By experiment, one obtains for NaCeF4 (β2-Na2ThF6 type) a unit cell of a = 6.15 Å, c = 3.78 Å.
By experiment, one obtains for FeB49 a unit cell of a = 10.95 Å, c = 23.86 Å.
By experiment, one obtains for In (tetragonal, 293 K) a unit cell of a = 4.6 Å.
By experiment, one obtains for C (Fd-3m, diamond, recovered after high-pressure laser heating, 298 K) a unit cell of a = 3.57 Å.
By experiment, one obtains for Ni4.77As2 (orcelite) a unit cell of a = 6.82 Å, c = 12.5 Å.
Measurements on AlTi (tP4) yield a unit cell of a = 4.01 Å.
By experiment, one obtains for Tb3Fe27Cr2 (Nd3(Fe,Ti)29 type) a unit cell of a = 10.56 Å, b = 8.49 Å, c = 9.67 Å.
Measurements on PbBi2S4 (galenobismutite, orthorhombic) yield a unit cell of c = 4.08 Å.
By experiment, one obtains for PdTe1.02 (P63/mmc, NiAs type) a unit cell of a = 4.14 Å, c = 5.66 Å.
By experiment, one obtains for DyHg2 (P-3m1, CeCd2 type) a unit cell of a = 4.82 Å, c = 3.47 Å.
By experiment, one obtains for Ca6La4(SiO4)4(PO4)2F2 (P63/m, apatite) a unit cell of a = 9.59 Å, c = 7.07 Å.
Measurements on FeOCl (FeOCl type) yield a unit cell of a = 3.78 Å, b = 7.92 Å, c = 3.3 Å.
Measurements on Ni(OH)N3 (CdI2 type) yield a unit cell of a = 3.12 Å, c = 7.2 Å.
By experiment, one obtains for CsZnPO4 (form I, 613 K) a unit cell of a = 9.19 Å, b = 5.49 Å, c = 9.41 Å.
Measurements on MnNd3GaS7 (P63) yield a unit cell of a = 9.91 Å, c = 6.07 Å.
By experiment, one obtains for HgBa2Ca2Cu3O8 (tetragonal, with unspecified excess oxygen) a unit cell of a = 3.86 Å, c = 15.86 Å.
Measurements on Tb2Co14BH2.1 (P42/mnm, tetragonal, 298 K) yield a unit cell of a = 8.63 Å, c = 11.74 Å.
By experiment, one obtains for Na6Al32O51 (R-3m, β''-alumina, ideal composition, usually MgO-stabilised) a unit cell of a = 5.59 Å.
Measurements on (NH4)Fe3(SO4)2(OH)6 (ammoniojarosite, synthetic) yield a unit cell of a = 7.33 Å.
Measurements on Fe3O4 (Fd-3m, spinel, natural sample, 298 K) yield a unit cell of a = 8.39 Å.
By experiment, one obtains for TmTe (Fm-3m, NaCl structure) a unit cell of a = 6.35 Å.
Measurements on GaNi3 (Pm-3m, AuCu3 type) yield a unit cell of a = 3.58 Å.
Measurements on TlGdSe2 (monoclinic) yield a unit cell of a = 7.38 Å, b = 16.38 Å, c = 4.26 Å.
By experiment, one obtains for CrBr3 (hR8) a unit cell of a = 6.26 Å.